In the laboratory, Zn3Pb3TeV2O14 (cheremnykhite, orthorhombic) shows a unit cell of a = 8.58 Å, b = 14.86 Å, c = 5.18 Å.
In the laboratory, Nb0.334Ti0.193Zr0.473 (Im-3m, β (bcc)) shows a unit cell of a = 3.42 Å.
In the laboratory, Mg1.94Fe0.06SiO4 (olivine (α), hydrous, 0.8 wt% H2O, Pbnm setting) shows a unit cell of a = 4.759 Å, b = 10.223 Å, c = 5.992 Å.
According to lab measurements, AgI (P63mc, β (wurtzite), 413 K) has a unit cell of a = 4.598 Å, c = 7.514 Å.
In the laboratory, Sr(Mn0.5U0.5)O3 ((NH4)3FeF6 type) shows a unit cell of a = 8.28 Å.
In the laboratory, NH4BF4 (powder) shows a unit cell of a = 9.077 Å, b = 5.679 Å, c = 7.279 Å.
According to lab measurements, Tl2MnF5(H2O) (orthorhombic, 298 K) has a unit cell of a = 9.688 Å, b = 8.002 Å, c = 8.339 Å.
In the laboratory, Ni3Sn4 (Ni3Sn4 type, monoclinic) shows a unit cell of a = 12.258 Å.
According to lab measurements, Fe2TiO5 (powder, orthorhombic) has a unit cell of a = 9.8 Å, b = 9.97 Å, c = 3.73 Å.
In the laboratory, Fe0.5Co1.5Nb (P63/mmc, powder, C14) shows a unit cell of a = 4.808 Å, c = 7.84 Å.
In the laboratory, Fe2O3 (P41212, γ (maghemite), ordered vacancies, tetragonal) shows a unit cell of a = 8.34 Å.
In the laboratory, (PbS)1.12VS2 (monoclinic misfit layer, VS2 sublattice) shows a unit cell of c = 23.579 Å.
In the laboratory, CrSi2 (hexagonal) shows a unit cell of c = 6.364 Å.
In the laboratory, SiO2 (α-cristobalite, 296 K) shows a unit cell of a = 4.971 Å, c = 6.929 Å.
In the laboratory, TlPbAs3S6 (edenharterite) shows a unit cell of c = 5.849 Å.
According to lab measurements, Tm2S3 (III, Sb2S3 type) has a unit cell of a = 10.479 Å, b = 3.805 Å, c = 10.353 Å.
According to lab measurements, Ni0.5Zn0.5Fe2O4 (Fd-3m, ceramic, spinel, ferrite phase in PZT composite) has a unit cell of a = 8.394 Å.
In the laboratory, NdFeO3 (perovskite, cubic or pseudocubic cell) shows a unit cell of a = 3.87 Å.
In the laboratory, AgGaSiSe4 (orthorhombic, 180 K) shows a unit cell of b = 7.115 Å, c = 12.376 Å.
In the laboratory, AlN (F-43m, zincblende, metastable polytype) shows a unit cell of a = 4.38 Å.
In the laboratory, U (β, high-temperature phase) shows a unit cell of a = 10.759 Å, c = 5.654 Å.
According to lab measurements, Y2Pb(SiS4)2 has a unit cell of c = 25.974 Å.
In the laboratory, HgBa2Ca3Cu4O10 shows a unit cell of a = 3.854 Å, c = 19.008 Å.
According to lab measurements, Bi2Sr2CuO6 (monoclinic, C2/m or Cm (non-superconducting B phase)) has a unit cell of a = 24.473 Å, b = 5.422 Å, c = 21.959 Å.